Laboratory data

## TiO2 (P42/mnm, rutile, internally consistent dataset, optimised value, 298 K)
Measured results
standard entropy: 50.46 J/(mol K)